Task: give the experimental result for BiFeO3.
Answer: ferroelectric Curie temperature 1110 K